Laboratory data

Q: What refractive index has been measured for BaB2O4 (at 946 nm, in the basal plane)?
A: 1.658.

Task: give the experimental result for CdGeAs2 (I-42d, chalcopyrite, mid-infrared).
Answer: refractive index 3.6